Measured properties

[experimental] Fe0.3Ni0.7 (K1, 293 K): magnetic anisotropy constant = 0.0007 MJ/m³
[experimental] BaFe10.2Sn0.74Co0.66O19: magnetic anisotropy constant = 0.26 MJ/m³
[experimental] Co0.04Fe2.96O4 (inverse spinel): magnetic anisotropy constant = 0.03 MJ/m³
[experimental] Co (hexagonal, 298 K): magnetic anisotropy constant = 0.412 MJ/m³
[experimental] BaCo2Fe16O27 (hexagonal, uniaxial KU1, 298 K): magnetic anisotropy constant = -0.186 MJ/m³
[experimental] NiFe2O4 (spinel, K1, 298 K): magnetic anisotropy constant = -0.007 MJ/m³
[experimental] Ni49.7Mn29.1Ga21.2 (5M martensite, uniaxial Ku): magnetic anisotropy constant = 0.175 MJ/m³
[experimental] MnAl (298 K): magnetic anisotropy constant = 1.7 MJ/m³